KMg3(Si3Al)O10F2 (1M mica, mean over O and F, octahedral M2 site, for Mg-O) | measured | bond length 2.058 Å
Ca2Fe2O5 (Pnma, tetrahedral Fe(2) site, shortest, for Fe-O) | measured | bond length 1.844 Å
RbAlSi3O8 (feldspar, tetrahedron mean, site T2, for Si-O) | measured | bond length 1.634 Å
(TaSe4)2I (I422, tetragonal, Ta I site, shortest Ta-Se, for Ta-Se) | measured | bond length 2.623 Å
Mn3Cu0.5Ge0.5N (antiperovskite, approximate PDF peak position, for Mn-N, 300 K) | measured | bond length 1.9 Å
TlF3 (YF3 type, single value for 8-fold coordination, for Tl-F) | measured | bond length 2.28 Å
CuNdO2 (R-3m, delafossite, for Cu-O) | measured | bond length 1.836 Å
NH4N3 (Pmna, N(1)-N(3), first azide ion, for N-N) | measured | bond length 1.16 Å
Sb5O7I (shortest Sb(III)-O distance, for Sb-O) | measured | bond length 1.935 Å
TlMnF4(H2O) (shortest equatorial Mn-F of distorted octahedra, for Mn-F, 20 K) | measured | bond length 1.719 Å
SnSe (Cmcm, powder, β, TlI type (B33), high-temperature phase, above 800 K, for Sn-Se) | measured | bond length 2.76 Å
K0.95Mg2.8Li0.2Si3.25Al0.75O10F2 (1M mica, mean of inner K-O bonds, for K-O) | measured | bond length 2.995 Å